{"formula": "LiNbO3 (R3c, at 633 nm, r31 (r13), unclamped, near-stoichiometric)", "source": "experimental", "Pockels coefficient [pm/V]": 10}
{"formula": "LiNbO3 (at 630 nm, r33)", "source": "experimental", "Pockels coefficient [pm/V]": 31}
{"formula": "HgS (at 633 nm, trigonal, class 32, r11, clamped)", "source": "experimental", "Pockels coefficient [pm/V]": 3.1}
{"formula": "BaTiO3 (P4mm, tetragonal, r33, unclamped)", "source": "experimental", "Pockels coefficient [pm/V]": 97}